Measured properties

According to lab measurements, Al23O27N5 (ceramic, AlON, 303 to 473 K) has a linear thermal expansion coefficient of 5.83 10⁻⁶/K. According to lab measurements, Ca2RuO3.74 (orthorhombic, one third of unit-cell volume expansion, 135 to 345 K) has a linear thermal expansion coefficient of -17 10⁻⁶/K. In the laboratory, Y2W3O12 (298 to 1200 K) shows a linear thermal expansion coefficient of -7.34 10⁻⁶/K. In the laboratory, Al2O3 (whisker) shows a linear thermal expansion coefficient of 7.7 10⁻⁶/K. In the laboratory, In shows a linear thermal expansion coefficient of 32.99 10⁻⁶/K. In the laboratory, LuPO4 (I41/amd, zircon, along c, 298 to 1273 K) shows a linear thermal expansion coefficient of 7.25 10⁻⁶/K. In the laboratory, Zn (along c, 293 to 673 K) shows a linear thermal expansion coefficient of 59 10⁻⁶/K. In the laboratory, BaAl2Si2O8 (monoclinic celsian, 293 to 1273 K) shows a linear thermal expansion coefficient of 2.29 10⁻⁶/K. According to lab measurements, Lu2W3O12 (average linear, anisotropic material, 400 to 900 K) has a linear thermal expansion coefficient of -6.8 10⁻⁶/K. In the laboratory, LuVO4 (I41/amd, zircon, along c, 12 to 300 K) shows a linear thermal expansion coefficient of 5.6 10⁻⁶/K. According to lab measurements, Mg2Al4Si5O18 (powder, cordierite, mean over range, relatively pure natural mineral prefired at 1100 C, 293 to 1073 K) has a linear thermal expansion coefficient of 2.3 10⁻⁶/K. According to lab measurements, Ni3Si (film, average in polycrystalline thin film) has a linear thermal expansion coefficient of 9 10⁻⁶/K.